Laboratory data

[measured] Ge (heavy holes): hole mass = 0.38 m_e
[measured] ZnTe (cubic (Td), heavy holes): hole mass = 0.6 m_e
[measured] ZnTe (weighted average): hole mass = 0.6 m_e
[measured] GaAs (300 K): hole mass = 0.44 m_e
[measured] Si (rounded to two digits, heavy holes, 298 K): hole mass = 0.49 m_e
[measured] In0.53Ga0.47As (lattice-matched to InP, heavy holes): hole mass = 0.47 m_e
[measured] GaSb (heavy holes): hole mass = 0.49 m_e
[measured] InAs (F-43m, 3e+16 carriers per cm³, zincblende, p-type, heavy holes, 0 K): hole mass = 0.41 m_e
[measured] GaN (P63mc, wurtzite, approximate experimental value): hole mass = 1 m_e
[measured] Si (Fd-3m, diamond, heavy holes, 300 K): hole mass = 0.53 m_e
[measured] InSb (heavy holes): hole mass = 0.34 m_e
[measured] GaAs (light holes): hole mass = 0.09 m_e